Some typical values of the bandgap are 2.3 eV for K2Cu2GeS4 and 3.2 eV for K3Li2Nb5O15.